Measured properties

According to lab measurements, Cu (polycrystal, annealed, 298 K) has a Young's modulus of 117 GPa.

In the laboratory, Si (typical IC wafer) shows a Young's modulus of 150 GPa.

According to lab measurements, ZrO2 (ceramic, dense, CaO-stabilised, 298 K) has a Young's modulus of 250 GPa.

According to lab measurements, Si3N4 (ceramic, hot-pressed, porosity below 0.1%) has a Young's modulus of 300 GPa.

According to lab measurements, U (polycrystal, alpha, as cast, tension, depleted uranium) has a Young's modulus of 172 GPa.

In the laboratory, Si (polycrystal, polysilicon) shows a Young's modulus of 160 GPa.

According to lab measurements, Mg (P63/mmc, hcp, in the basal plane) has a Young's modulus of 45 GPa.

According to lab measurements, Al2O3 (ceramic, 99.9% Al2O3, translucent) has a Young's modulus of 390 GPa.